Laboratory data

[lab-measured] ZrV2O7 (Pa-3, ceramic, cubic, 573 K): density = 2.9883 g/cm³
[lab-measured] MnAl2Si2O6(OH)4 (carpholite): density = 2.9 g/cm³
[lab-measured] Al(OH)3 (given as specific gravity): density = 2.42 g/cm³
[lab-measured] (NH4)3UO2F5 (tetragonal, given as specific gravity, 293 K): density = 3.186 g/cm³
[lab-measured] Cu(IO3)2 (monoclinic): density = 5.241 g/cm³
[lab-measured] NdCl3(H2O)6 (P2/c): density = 2.282 g/cm³
[lab-measured] CaMg(CO3)2 (R-3, dolomite, specific gravity): density = 2.85 g/cm³
[lab-measured] Pr2O3 (P-3m1, hexagonal): density = 7.07 g/cm³